HfMo2 has a bandgap of 0 eV. It is a metal. The bandgap of strontium hafnium oxide (SrHfO3) is 6.1 eV.